Measured properties

Q: What Curie temperature has been measured for TbGa?
A: 155 K.

Task: give the experimental result for FeUO4 (Pbcn, orthorhombic Pbcn, lower transition, from antiferromagnetic to ferromagnetic state).
Answer: Curie temperature 42 K

Q: What Curie temperature has been measured for Gd2.76S4?
A: 42 K.

Task: give the experimental result for Sm0.35Pr0.15Sr0.5MnO3 (film, tensile strained film on substrate printed as La0.18Sr0.82).
Answer: Curie temperature 130 K

Q: What Curie temperature has been measured for Fe3GeTe2 (second transition to antiferromagnetic reported at 152 K)?
A: 214 K.

Q: What Curie temperature has been measured for GdFe10Mo2 (I4/mmm, ThMn12 type)?
A: 400 K.

Q: What Curie temperature has been measured for La0.75Ca0.25MnO3 (film, 16O isotope)?
A: 231.3 K.

Task: give the experimental result for Fe3O4.
Answer: Curie temperature 848 K

Task: give the experimental result for Zr0.7Nb0.3Fe2 (approximate).
Answer: Curie temperature 336 K

Q: What Curie temperature has been measured for Fe6(OH)10O2CO3(H2O)3 (green rust, x = 2/3, ferrimagnetic ordering, synthetic)?
A: 20 K.

Q: What Curie temperature has been measured for CuCr2S4 (sample containing Sn probe atoms)?
A: 344 K.

Q: What Curie temperature has been measured for (Pd0.975Ag0.025)0.99Fe0.01 (polycrystal)?
A: 29 K.